Laboratory data

Experiments find that Dy2Si2O7 (powder, type B (triclinic)) has a unit cell of a = 6.639 Å, b = 6.691 Å, c = 12.152 Å. Experiment gives HCs3(TiO)3.5(GeO)0.5(GeO4)2.5(SiO4)0.5(H2O)4 (tetragonal pharmacosiderite, approximate value) a unit cell of a = 11.2 Å.